[measured] MgO: cohesive energy = 222 kcal/mol